Experimental results

In the laboratory, SiO2 (at 589 nm, α-quartz, greatest principal value) shows a refractive index of 1.553.